Measured properties

composition & method & Poisson's ratio \\
\hline
Si3N4 (ceramic, hot-pressed, 97% Si3N4 with additives) & experiment & 0.28 \\
Si (v12, axes along <100>, along [100]) & experiment & 0.28 \\
Fe0.957Co0.043 (minor C, Si, Mn, 0.27% Ni impurities, 298 K) & experiment & 0.34 \\
Si3N4 (amorphous, film, PECVD, mixed frequency, from ripple periods) & experiment & 0.253 \\